Band gap
- ZrSi2: 0 eV
- Tc2Zr: 0 eV